Measured properties

formula	zone-centre LO phonon (measured) [THz]
CdTe (300 K)	5.1
GaSb	7.3
ZnTe (F-43m, zinc blende, 298 K)	6.2
Si (diamond)	16